Measured properties

[lab-measured] Tb3Fe5O12 (garnet, spontaneous magnetisation, along [111], 4.2 K): saturation moment per atom = 0.8588 μB